Values from experiment

In the laboratory, GaAs (2e+17 carriers per cm³, n-type, with In) shows a Schottky barrier for electrons of 0.7 eV.
In the laboratory, GaAs ((110) face, n-type, air-exposed cleaved surface, after 370 C anneal, with Au, I-V) shows a Schottky barrier for electrons of 0.65 eV.
According to lab measurements, SiC (P63mc, 4H, n-type, with Ni2Si, 300 K) has a Schottky barrier for electrons of 1.4 eV.
According to lab measurements, SrTiO3 (Nb-doped, 0.01 wt%, with SrRuO3, 298 K) has a Schottky barrier for electrons of 1.35 eV.
In the laboratory, Ga2O3 ((010) face, β, with Pt, 300 K) shows a Schottky barrier for electrons of 1.58 eV.
According to lab measurements, ZnO ((000-1) face, remote oxygen plasma, vacuum unbroken, ideality factor 1.2, with Pd) has a Schottky barrier for electrons of 0.61 eV.
In the laboratory, Si ((001) face, n-type, extrapolated to 0 K from fit to 183-300 K data, with PtSi, 0 K) shows a Schottky barrier for electrons of 0.923 eV.
According to lab measurements, AlAs (vacuum-cleaved surface, with Au, 298 K) has a Schottky barrier for electrons of 1.2 eV.
According to lab measurements, Si (n-type, with Mg) has a Schottky barrier for electrons of 0.55 eV.
In the laboratory, GaN (n-type, with Pd) shows a Schottky barrier for electrons of 0.92 eV.
According to lab measurements, Si (n-type, amorphous alloy contact, annealed 650 C 30 min, with W35Zr65) has a Schottky barrier for electrons of 0.56 eV.
According to lab measurements, SiC (P63mc, (0001) face, 6H, laterally homogeneous, extrapolated to n=1, with Pt) has a Schottky barrier for electrons of 1.31 eV.
In the laboratory, Ge ((100) face, n-type, P incorporated at interface, with NiGe) shows a Schottky barrier for electrons of 0.51 eV.
According to lab measurements, GaAs ((110) face, n-type, air-exposed cleaved surface, unannealed, with Ag, C-V) has a Schottky barrier for electrons of 1.06 eV.
According to lab measurements, Si ((100) face, n-type Si, polycrystalline silicide, with MnSi) has a Schottky barrier for electrons of 0.76 eV.
According to lab measurements, SiC (n-type, with Au, 300 K) has a Schottky barrier for electrons of 1.95 eV.
In the laboratory, GaAs (amorphous alloy film under Au, as deposited, with Ni0.45Nb0.55) shows a Schottky barrier for electrons of 0.51 eV.
According to lab measurements, GaAs (n-type, unreacted contact, approximate, with W) has a Schottky barrier for electrons of 0.65 eV.
According to lab measurements, Si ((111) face, n-type Si, polycrystalline metal, with Rh) has a Schottky barrier for electrons of 0.72 eV.
According to lab measurements, In0.52Al0.48As (with Al) has a Schottky barrier for electrons of 0.63 eV.
According to lab measurements, GaAs (n-type, 0.8 ML Ga interlayer, with Sb) has a Schottky barrier for electrons of 0.96 eV.
According to lab measurements, CdS (n-type, with Ag, 300 K) has a Schottky barrier for electrons of 0.56 eV.
In the laboratory, Ge (n-type, highest reported value, with Cu, 300 K) shows a Schottky barrier for electrons of 0.5 eV.
In the laboratory, ZnO (with In, 300 K) shows a Schottky barrier for electrons of 0.3 eV.
According to lab measurements, GaP (n-type, with Ti, 300 K) has a Schottky barrier for electrons of 1.12 eV.
In the laboratory, SiC (P63mc, (0001) face, 4H, Si face, zero-field barrier, with Ni) shows a Schottky barrier for electrons of 1.7 eV.
According to lab measurements, Si (thick diode, with Ag) has a Schottky barrier for electrons of 0.67 eV.
In the laboratory, SiC (P63mc, (0001) face, 6H, n-type, Si-face, as-deposited contact, with TaSi2) shows a Schottky barrier for electrons of 1.2 eV.
In the laboratory, Si (n-type, with WSi2) shows a Schottky barrier for electrons of 0.67 eV.
According to lab measurements, GaAs ((100) face, n-type, clean surface, with Ba) has a Schottky barrier for electrons of 1.05 eV.
In the laboratory, GaAs ((110) face, n-type, UHV-cleaved, as-deposited, with Al) shows a Schottky barrier for electrons of 0.83 eV.
According to lab measurements, ZnO (film, (11-20) face, with Ag, 298 K) has a Schottky barrier for electrons of 0.92 eV.